{"formula": "Ho2O3 (Ia-3, cubic C-type, to monoclinic B-type, on compression)", "source": "experimental", "transition pressure [GPa]": 9.5}
{"formula": "Sn (on increasing pressure, 298 K)", "source": "experimental", "transition pressure [GPa]": 9.4}
{"formula": "Sc2O3 (Ia-3, C-type, to B-type monoclinic, on compression)", "source": "experimental", "transition pressure [GPa]": 36}
{"formula": "Dy (cF4 (Cu type), to oS8 (Dy type), 298 K)", "source": "experimental", "transition pressure [GPa]": 43}
{"formula": "Al0.6CoCrFeNi (bcc, to orthorhombic, onset on compression, complete near 21.4 GPa)", "source": "experimental", "transition pressure [GPa]": 10.6}
{"formula": "Zr (P63/mmc, hcp α, to ω hex(3); approximate, hysteresis, 298 K)", "source": "experimental", "transition pressure [GPa]": 2}
{"formula": "CsH (Pm-3m, CsCl type, to orthorhombic CrB structure)", "source": "experimental", "transition pressure [GPa]": 18}
{"formula": "KBH4 (Fm-3m, cubic NaCl-type, to tetragonal, approximate)", "source": "experimental", "transition pressure [GPa]": 4}
{"formula": "Bi (Bi I, trigonal, to monoclinic Bi II, 298 K)", "source": "experimental", "transition pressure [GPa]": 2.55}
{"formula": "Fe (Im-3m, α, to ε-Fe, equilibrium, 298 K)", "source": "experimental", "transition pressure [GPa]": 11.8}
{"formula": "Ag3Co(CN)6 (polycrystal, I, to phase II, non-hydrostatic pressure, 298 K)", "source": "experimental", "transition pressure [GPa]": 0.2}
{"formula": "Tb4O7 (fluorite cubic, to probably cotunnite-type orthorhombic, approximate)", "source": "experimental", "transition pressure [GPa]": 27}